## NaAlSi2O6 (jadeite, 293 K)
Measured results
density: 3.3 g/cm³

## TeO3 (α)
Measured results
density: 5.1 g/cm³

## LiAlSi2O6 (C2/c, spodumene, natural crystal)
Measured results
density: 3.2 g/cm³

## C (amorphous, film, sputtered a-C, hydrogen-free, 5% sp3)
Measured results
density: 2.2 g/cm³

## (NH4)2Sr(PO3)4 (I-4, tetragonal)
Measured results
density: 2.5 g/cm³

## Sn (α, cubic)
Measured results
density: 5.8 g/cm³

## BaBe2Si2O7 (Pna21, barylite)
Measured results
density: 4 g/cm³

## Te (crystalline, specific gravity relative to water, 293 K)
Measured results
density: 6.2 g/cm³

## TiSi2 (Cmcm, C49)
Measured results
density: 3.9 g/cm³

## Tl2Sn2S5 (monoclinic, calculated from lattice parameters)
Measured results
density: 5.7 g/cm³

## Rh (from specific gravity)
Measured results
density: 12 g/cm³

## Ba0.4Sr0.6TiO3 (powder, cubic, X-ray density)
Measured results
density: 5.5 g/cm³

## NaSbO3 (R-3, brizziite)
Measured results
density: 5 g/cm³

## CaSn(BO3)2 (nordenskiöldine, specific gravity of natural mineral)
Measured results
density: 4.2 g/cm³

## Cu2CdSnS4 (tetragonal)
Measured results
density: 4.8 g/cm³

## BaS2 (C2/c, YbS2 type, X-ray density)
Measured results
density: 3.8 g/cm³